Values from experiment

- AlN (film, sputtered film): nanoindentation hardness (experimental) 22 GPa
- W76Si12N12 (film, crystalline, as-deposited, sputtered, 298 K): nanoindentation hardness (experimental) 42 GPa